Reported measurements

Task: give the experimental result for MgH2.
Answer: formation enthalpy -74.6 kJ/mol

Task: give the experimental result for LaF3.
Answer: formation enthalpy -1732 kJ/mol

Task: give the experimental result for Na2CrO4(H2O)10 (monoclinic, 298 K).
Answer: formation enthalpy -4277 kJ/mol

Task: give the experimental result for CoI2 (298 K).
Answer: formation enthalpy -87.9 kJ/mol

Q: What formation enthalpy has been measured for BN (hexagonal (α, graphite-like))?
A: -252.3 kJ/mol.

Q: What formation enthalpy has been measured for Ca4Al2(SO4)0.5Cl(OH)12(H2O)6 (AFm, 298 K)?
A: -8472 kJ/mol.

Q: What formation enthalpy has been measured for C (Fd-3m, diamond, from graphite, 298 K)?
A: 1.897 kJ/mol.

Q: What formation enthalpy has been measured for Be(OH)2 (298 K)?
A: -902.5 kJ/mol.